formula & method & static permittivity \\
\hline
Bi2WO6 (eps22, mono-domain, Y axis = c, along c, 298 K) & experiment & 70 \\
SrTiO3 (ceramic, at 1 MHz, commercial ceramic, 298 K) & experiment & 206.5 \\